Experimental results

By experiment, one obtains for Y2O3 (Ia-3, C-type, to A-type hexagonal, on compression) a transition pressure of 13 GPa.

Measurements on TmSe0.32Te0.68 (continuous semiconductor to intermediate-valent metal transition) yield a transition pressure of 1.54 GPa.

Measurements on N2 (solid, to amorphous semiconducting nonmolecular nitrogen, on compression, kinetically hindered, 80 K) yield a transition pressure of 190 GPa.

By experiment, one obtains for Fe2SiO4 (olivine, to spinel (gamma) structure, approximate value, 1273 K) a transition pressure of 5 GPa.

Measurements on SrSiO3 (P63/mmc, 6H perovskite, to cubic perovskite, approximate) yield a transition pressure of 38 GPa.

Measurements on EuS (Fm-3m, NaCl type, to CsCl structure, approximate) yield a transition pressure of 21.5 GPa.

By experiment, one obtains for CsClO4 (II, to III, 373 K) a transition pressure of 1.641 GPa.

Measurements on NH4HSO4 (IV, to V, 460.3 K) yield a transition pressure of 0.785 GPa.

By experiment, one obtains for In (I4/mmm, tI2-In, to oF4-In structure, 298 K) a transition pressure of 45 GPa.

Measurements on Si (Si VI, to hcp Si VII) yield a transition pressure of 42 GPa.

Measurements on HgTe (metallization) yield a transition pressure of 8.4 GPa.

Measurements on KHSO4 (III, to IV, 389.6 K) yield a transition pressure of 0.295 GPa.

Measurements on ZnO (P63mc, wurtzite, to NaCl structure) yield a transition pressure of 8 GPa.

Measurements on NaNO2 (193 K) yield a transition pressure of 0.5884 GPa.

Measurements on NaClO4 (I, to phase II, 323 K) yield a transition pressure of 2.1869 GPa.

By experiment, one obtains for CdSe (P63mc, wurtzite, to rocksalt, bulk) a transition pressure of 2 GPa.